Task: give the experimental result for MgO (Fm-3m, polycrystal, periclase, elastic, 307.6 K).
Answer: Debye temperature 931 K

Q: What Debye temperature has been measured for Al70.5Pd21Re8.5 (icosahedral quasicrystal, Mackay-type, calorimetric)?
A: 450 K.

Q: What Debye temperature has been measured for Se (amorphous, elastic)?
A: 96.4 K.

Task: give the experimental result for ScH1.99 (298 K).
Answer: Debye temperature 759 K

Task: give the experimental result for CdI2 (P-3m1, CdI2 type, Hill average of single-crystal elastic constants, elastic, 298 K).
Answer: Debye temperature 123.7 K

Q: What Debye temperature has been measured for Sr(NO3)2 (from elastic constants, counted per formula unit not per atom, elastic)?
A: 142 K.

Q: What Debye temperature has been measured for N2 (solid, 35 K)?
A: 70 K.

Q: What Debye temperature has been measured for Pd (fcc, elastic, 0 K)?
A: 275 K.

Q: What Debye temperature has been measured for Cd (mostly from very low temperature heat capacity, calorimetric)?
A: 209 K.

Q: What Debye temperature has been measured for Fe (from low-temperature heat capacity, calorimetric)?
A: 470 K.

Q: What Debye temperature has been measured for Pb (Fm-3m, fcc, from low-temperature specific heat, calorimetric)?
A: 102 K.

Q: What Debye temperature has been measured for Li (fit where heat capacity is half the Dulong-Petit value, calorimetric)?
A: 400 K.